Values from experiment

compound	monoclinic angle β (measured) [°]
Cu2O(SO4) (dolerophanite, 298 K)	122
Al2Al2.33(Si3AlO10)(OH)8 (donbassite, Ia polytype)	94
K3H(SO4)2 (deuterated, D in place of H)	103
K2B6H2O11 (298 K)	92
Cu2SO5 (dolerophane)	122
Ca4SmO(BO3)3	101
MgNa3P3O10(H2O)12	90
MoOCl3 (monoclinic)	93
MgSO4(H2O)6 (hexahydrite)	98
Na2Fe5Si8O22(OH)2 (riebeckite, 298 K)	104
HfSe3 (ZrSe3 type)	98
Sr2AlCO3F5 (stenonite)	98
KB3O5 (high-pressure monoclinic polymorph)	104
MgNdSi2O5N (diopside type pyroxene)	106
Na3AlF6 (cryolite)	90
LuCl3 (monoclinic, rounded value given for the whole DyCl3-LuCl3 series)	111
Sm(PO3)3 (monoclinic C-form, Ic setting)	98
Ba6Y2Al4O15 (monoclinic)	91
SeCl4 (monoclinic)	117
Li2HfO3	113
P4S6 (β)	103
LiAgIn2GeS6 (monoclinic)	110
S (γ-S8, monoclinic, 300 K)	125
Na4V2O7 (monoclinic)	95
IrSi1.75 (monoclinic)	121
Cu2(OH)3Cl (botallackite type)	93
Te(OH)6 (powder, monoclinic)	100
Ca2SiO4 (powder, β, stabilised with 0.25% Cr2O3)	95
Ca4Si3O9(OH)2 (foshagite, MDO1 polytype, A-1 setting, alpha = gamma = 90 deg)	106
Pb3Cu(CrO4)(SiO3)(OH)4(H2O)2 (macquartite)	92
K2Pd(OH)4	102
Al(BH4)3(NH3BH3) (α)	96